Measured properties

When As4S3 (dimorphite) is measured, the pressure derivative of the bulk modulus is 5.5.
Researchers measured Ni and found that its pressure derivative of the bulk modulus is 5.26.
When Tl is measured, the pressure derivative of the bulk modulus is 5.3.
When H2O (ice VII, extrapolated from 2.3-128 GPa data, 298 K) is measured, the pressure derivative of the bulk modulus is 4.15.
When Mg2SiO4 (polycrystal, wadsleyite (β), to 3 GPa, some porosity, 298 K) is measured, the pressure derivative of the bulk modulus is 4.8.
Researchers measured Au0.7580Ni0.2420 (296.5 K) and found that its pressure derivative of the bulk modulus is 5.99.
When CsI (isothermal pressure derivative of adiabatic modulus, 298 K) is measured, the pressure derivative of the bulk modulus is 5.34.
Researchers measured KCl and found that its pressure derivative of the bulk modulus is 5.46.
When AlSb (F-43m, zincblende) is measured, the pressure derivative of the bulk modulus is 4.2.
When Al2O3 (sapphire) is measured, the pressure derivative of the bulk modulus is 4.5.
Researchers measured Cu (298 K) and found that its pressure derivative of the bulk modulus is 5.5.
When NaCl (Fm-3m, rock salt, adiabatic modulus, isothermal pressure derivative, 298 K) is measured, the pressure derivative of the bulk modulus is 4.93.
When ThO2 (Fm-3m, fluorite, 298 K) is measured, the pressure derivative of the bulk modulus is 5.
Researchers measured NaF and found that its pressure derivative of the bulk modulus is 5.1.
When BaO2 is measured, the pressure derivative of the bulk modulus is 3.
When ZnO (4-coordinated) is measured, the pressure derivative of the bulk modulus is 3.6.
Researchers measured Cu (298 K) and found that its pressure derivative of the bulk modulus is 5.44.
When Ar (solid, isothermal, 65 K) is measured, the pressure derivative of the bulk modulus is 8.
Researchers measured CdTe (4-coordinate) and found that its pressure derivative of the bulk modulus is 6.4.
When PdH (298 K) is measured, the pressure derivative of the bulk modulus is 4.8.
Researchers measured GaAs (298 K) and found that its pressure derivative of the bulk modulus is 4.5.
When PbSe (6-coordinate) is measured, the pressure derivative of the bulk modulus is 4.1.
When Fe2SiO4 (powder, fayalite) is measured, the pressure derivative of the bulk modulus is 5.
When KI (Fm-3m, rock-salt) is measured, the pressure derivative of the bulk modulus is 6.28.